Laboratory data

composition	longitudinal speed of sound (lab-measured) [m/s]
Pb(Sn0.025Sb0.025Ti0.47Zr0.48)O3 (ceramic, hard PZT with 0.4 wt% MnO2 added, before poling, not pore-free)	4319
Cu (rolled, 298 K)	5010
O2 (polycrystal, β, 43 K)	1660
K0.8Na0.2NbO3 (orthorhombic, poled along [001]C, multidomain, gives c33D, along [001], 298 K)	7700
BaSnO3 (Pm-3m, cubic perovskite)	6150
Co (P63/mmc, polycrystal, hcp)	5798
Zn4Si2O7(OH)2(H2O) (hemimorphite, near a-c plane; along = direction cosines, along [-0.997,0.000,0.083], 298 K)	5011
Be	12600